composition	magnetic order (lab-measured)
Dy(BrO3)3(H2O)9 (P63/mmc, along c)	ferromagnetic
DyNiSn (Pnma, TiNiSi type)	antiferromagnetic
DyNiC2 (Amm2, CeNiC2 type)	antiferromagnetic
PuGe2 (I41/amd, ThSi2 type)	ferromagnetic
TbCo2Si2 (I4/mmm, CeAl2Si2 type)	antiferromagnetic
YbFeO3 (Pnma, with weak ferromagnetic moment)	antiferromagnetic
Mn0.25NbS2 (4.2 K)	ferromagnetic
Rb2CuF4 (K2NiF4 type)	ferromagnetic
U2N2S (hexagonal)	antiferromagnetic
Fe2SiO4 (Pnma, fayalite, canted structure, collinear at 50 K, 10 K)	antiferromagnetic
Ba2Cu2Fe28O46 (X-type hexaferrite)	ferrimagnetic
NdCrO3 (canted, Cr spins)	antiferromagnetic
Ca14MnBi11 (Ca14AlSb11 type)	ferromagnetic
CePdSb	ferromagnetic
Cr2Se3 (rhombohedral, NiAs-based with ordered Cr vacancies)	antiferromagnetic
TmRu2Si2	ferromagnetic